Reported measurements

[experimental] K3Co(CN)6 (monoclinic): unit cell = a = 7.1 Å, b = 10.4 Å, c = 8.4 Å